Reported measurements

formula	shear modulus (lab-measured) [GPa]
Re (polycrystal, 298 K)	181
Ba	5
LiF (sqrt(C44(C11-C12)/2) from single-crystal constants, 300 K)	46
Mg2SiO4 (gamma)	119
Ni (isotropic aggregate, 293 K)	76
Al70Pd20Mn10 (icosahedral quasicrystal, 298 K)	72
TiC (298 K)	186
Y2O3 (polycrystal, cubic, 298 K)	66
SrTiO3	117
KMgF3 (Pm-3m, perovskite, Hill average of single-crystal constants, 293 K)	49
AlN (ceramic, hot-pressed)	126
NaCl (Fm-3m, rock salt, Hill average of measured single-crystal constants, 298 K)	15
Si (along [100])	79
Al (maximum over directions, along [100])	28
Si (close to (C11-C12)/2, not a polycrystal average, 300 K)	52
Cu (approximate value)	50
WC	265
TiB2 (polycrystal)	259
Cd	24
B (fiber, 296 K)	170
Ta4AlC3 (β)	132
Ca	7.4
Cd (polycrystal)	22
Al2O3 (R-3c, sapphire, 293 K)	148